## SiO2 (amorphous, fused silica, 88 K)
Experimental results
thermal conductivity: 0.6061 W/(m K)

## TiO1.80 (lattice part, oxygen-deficient with crystallographic shear planes, 298 K)
Experimental results
thermal conductivity: 2.04 W/(m K)

## SiC (ceramic, approximate value, 293 K)
Experimental results
thermal conductivity: 125 W/(m K)

## SrB6 (n-type, 1073 K)
Experimental results
thermal conductivity: 10 W/(m K)

## MgO (1073 K)
Experimental results
thermal conductivity: 8.5 W/(m K)

## Ti1.008S2 (lattice part, in-plane, in the basal plane, 660 K)
Experimental results
thermal conductivity: 1.8 W/(m K)

## BeO (ceramic, 99.5% BeO, 2.9 g/cm3, 373 K)
Experimental results
thermal conductivity: 193 W/(m K)

## Zn (99.997%, annealed, 300 K)
Experimental results
thermal conductivity: 130 W/(m K)

## Al2O3 (R-3c, ceramic, corundum, 373 K)
Experimental results
thermal conductivity: 30.1 W/(m K)

## TlBr0.42I0.58 (cubic)
Experimental results
thermal conductivity: 0.54 W/(m K)

## Ge (bulk, approximate, 298 K)
Experimental results
thermal conductivity: 60 W/(m K)

## Si (p-type, typical value, 298 K)
Experimental results
thermal conductivity: 150 W/(m K)

## SrY2O4 (Pnma, polycrystal, 98.8% dense, 300 K)
Experimental results
thermal conductivity: 7.6 W/(m K)

## Mn
Experimental results
thermal conductivity: 7.8 W/(m K)

## Zr5Si3 (293 K)
Experimental results
thermal conductivity: 12.1 W/(m K)

## Ni
Experimental results
thermal conductivity: 84.6 W/(m K)

## Mg2SiO4 (forsterite, 1673 K)
Experimental results
thermal conductivity: 1.59 W/(m K)

## C (graphite, oriented graphite, high-conductivity direction, in the basal plane)
Experimental results
thermal conductivity: 617 W/(m K)

## Fe (99.99%, annealed, 300 K)
Experimental results
thermal conductivity: 80 W/(m K)

## Mg1.84Fe0.16SiO4 (polycrystal, olivine, total conductivity, 298 K)
Experimental results
thermal conductivity: 5.2 W/(m K)

## YLiF4 (along a, 300 K)
Experimental results
thermal conductivity: 4.1 W/(m K)

## Bi (along c, 298 K)
Experimental results
thermal conductivity: 6.1 W/(m K)

## U (high purity, 50 K)
Experimental results
thermal conductivity: 18 W/(m K)

## SrTiO3 (300 K)
Experimental results
thermal conductivity: 11 W/(m K)

## S (rhombic)
Experimental results
thermal conductivity: 0.264 W/(m K)

## Al2O3 (ceramic, commercial substrate grade)
Experimental results
thermal conductivity: 24 W/(m K)

## Pb (commercially pure, 291 K)
Experimental results
thermal conductivity: 34.7 W/(m K)

## ZrB2 (ceramic, hexagonal, indicative value, 1273 K)
Experimental results
thermal conductivity: 90 W/(m K)

## V (1400 K)
Experimental results
thermal conductivity: 43.4 W/(m K)

## LaLiAl11O18.5 (dense, 1273 K)
Experimental results
thermal conductivity: 3.8 W/(m K)

## Al6Si2O13 (ceramic, mullite, sintered, 3-10% porosity, 1273 K)
Experimental results
thermal conductivity: 3.3 W/(m K)

## ZrC (cubic)
Experimental results
thermal conductivity: 22 W/(m K)